formula	superconducting temperature (experimental) [K]
TlBa2Ca2Cu3O9 (1223, zero resistance)	105
Nb3P	1.83
Bi2Sr2Ca2Cu3O10.22	108
Tl2Ba2Ca2Cu3O10 (I4/mmm, Tl-2223, zero resistance)	125
Gd0.2PbMo6S8 (R-3, Chevrel phase)	14.3
HgBa2Ca2Cu3O8 (1223)	135
Nb0.8W0.2C (Fm-3m, NaCl type)	12.7
Nb3Sn (crystalline)	18
Sr0.08WO3 (hexagonal)	2.4
H0.1Nb0.9 (bcc)	7.38
HgBa2CuO4 (Hg1201)	94
La1.9Sr0.1CuO4	33
HgBa2Ca2Cu3O8.29 (Hg1223, onset)	135
HgBa2CuO4.1	94.1
Lu(Ni0.85Co0.15)2B2C	4.8
SN (polymer (SN)x)	0.26